Laboratory data

Experiments find that Cu (Fm-3m, fcc, 1173 to 1343 K) has a mean surface energy of 1.6 J/m². Experiments find that Ag (solid-vapor, at the melting point) has a mean surface energy of 1.12 J/m². Experiment gives Cu (at high temperature) a mean surface energy of 1.65 J/m². Experiments find that Ta (bcc, best value, extrapolated to 0 K, 0 K) has a mean surface energy of 2.9 J/m². Experiments find that Ni (high temperature, printed temperature unit doubtful) has a mean surface energy of 2.385 J/m². Experiment gives KCl (298 K) a mean surface energy of 0.11 J/m². Experiment gives Fe (approximate, solid-vapour) a mean surface energy of 1.9 J/m². Experiment gives Ag (in ultra high vacuum or helium) a mean surface energy of 1.14 J/m².